- In (tetragonal, along c, 293 K): linear thermal expansion coefficient (measured) -9.6 10⁻⁶/K